Values from experiment

Researchers measured K0.95Li0.05Ta0.4Nb0.6O3 (at 633 nm, tetragonal, along c, 298 K) and found that its refractive index is 2.237.

Researchers measured MgHBO3 (C2221, at 589 nm, szaibelyite, least principal value) and found that its refractive index is 1.58.